Experimental results

Q: What unit cell has been measured for Cd5Ca5(PO4)6F2 (P63/m, apatite)?
A: c = 6.71 Å.

Task: give the experimental result for NH4Al(SO4)2(H2O)12 (alum (H4_13)).
Answer: unit cell a = 12.17 Å

Task: give the experimental result for Ca3Zr2Ge2CoO12 (garnet).
Answer: unit cell a = 12.62 Å

Task: give the experimental result for ZnGa2S4 (I-4, defect chalcopyrite, structure uncertain, 298 K).
Answer: unit cell a = 5.274 Å, c = 10.44 Å

Task: give the experimental result for Sm2Ru3Ge5 (U2Co3Si5 type).
Answer: unit cell a = 9.867 Å, b = 12.44 Å, c = 5.79 Å

Task: give the experimental result for LaRu4P12 (Im-3, filled skutterudite, Sn flux grown).
Answer: unit cell a = 8.056 Å

Q: What unit cell has been measured for Ti8S9 (R-3m, rhombohedral, 9 sulphur layers, nominal composition Ti1.71S2)?
A: a = 3.425 Å, c = 26.493 Å.

Q: What unit cell has been measured for WOCl2 (monoclinic)?
A: a = 12.87 Å, c = 6.46 Å.

Q: What unit cell has been measured for Eu2B5O9Br?
A: a = 11.503 Å, b = 11.382 Å, c = 6.484 Å.

Q: What unit cell has been measured for TiN1.1 (Fm-3m, rock-salt (NaCl type), 52.38 at.% N, 298 K)?
A: a = 4.233 Å.

Task: give the experimental result for NaNO2 (498 K).
Answer: unit cell a = 3.695 Å, b = 5.701 Å, c = 5.298 Å

Q: What unit cell has been measured for CuAl6(PO4)4(OH)8(H2O)4 (turquoise)?
A: a = 7.48 Å, b = 9.95 Å, c = 7.69 Å.

Q: What unit cell has been measured for YbF3 (YF3 type)?
A: a = 6.218 Å, b = 6.785 Å, c = 4.431 Å.

Q: What unit cell has been measured for Al2(OH)4SO4(H2O)5 (meta-aluminite)?
A: a = 7.93 Å, b = 16.879 Å, c = 7.353 Å.

Q: What unit cell has been measured for BaCdP2O7?
A: a = 5.641 Å, b = 7.038 Å, c = 7.624 Å.

Task: give the experimental result for In2.9Mo15Se19.
Answer: unit cell c = 19.49 Å